{"formula": "LiMn2O4 (polycrystal, commercial cathode particles)", "source": "measured", "Young's modulus [GPa]": 86.67}